Measured properties

KNO2 (298 K) | experimental | formation enthalpy -370.2 kJ/mol
EuF2 | experimental | formation enthalpy -1188 kJ/mol
Cr3C2 (Pnma, D5_10, 298 K) | experimental | formation enthalpy -94.2 kJ/mol
YB4 (P4/mbm, UB4 type, 298 K) | experimental | formation enthalpy -261.7 kJ/mol
CrSi (298 K) | experimental | formation enthalpy -60.4 kJ/mol
CuBr2 (298 K) | experimental | formation enthalpy -141.9 kJ/mol
ThC2 (monoclinic, 298 K) | experimental | formation enthalpy -125.2 kJ/mol
AlI3 (298 K) | experimental | formation enthalpy -313.8 kJ/mol
Pt3Si (298 K) | experimental | formation enthalpy -211 kJ/mol
NiS (NiAs type, 298 K) | experimental | formation enthalpy -92.8 kJ/mol
NH4ClO4 (solid, 288 K) | experimental | formation enthalpy -289 kJ/mol
UO2Cl2 (298 K) | experimental | formation enthalpy -1244 kJ/mol
Mg2Si2O6 (P21/c, clinoenstatite, 298 K) | experimental | formation enthalpy -3091.9 kJ/mol
MgO (macrocrystalline, 298 K) | experimental | formation enthalpy -601.7 kJ/mol
CsBr (Pm-3m, CsCl type) | experimental | formation enthalpy -406 kJ/mol
Al2O3 (δ, 298 K) | experimental | formation enthalpy -1665 kJ/mol